## LaMnO3 (orthorhombic perovskite, orthorhombic cell)
Lab-measured results
unit cell: b = 7.7 Å

## Fe2La2S5
Lab-measured results
unit cell: a = 4 Å, b = 16.48 Å, c = 11.39 Å

## Ba7.99Ga15.84Cu0.004Sn30.16 (I-43m, 1.8e+20 carriers per cm³, type-VIII clathrate, p-type, 300 K)
Lab-measured results
unit cell: a = 11.59 Å

## LiAl (Fd-3m, NaTl type, 300 K)
Lab-measured results
unit cell: a = 6.38 Å

## CoSe1.5Sn1.5 (skutterudite)
Lab-measured results
unit cell: a = 8.73 Å

## CoFe2O4 (Fd-3m, ceramic, spinel)
Lab-measured results
unit cell: a = 8.38 Å

## HgSb4S8 (livingstonite)
Lab-measured results
unit cell: c = 30.25 Å

## RbCrF3 (I4/mcm, tetragonal distorted perovskite)
Lab-measured results
unit cell: a = 6.15 Å, c = 8.09 Å